Researchers measured CdTe (infrared optical material) and found that its refractive index is 2.67. Researchers measured Ag (at 400 nm) and found that its refractive index is 0.173.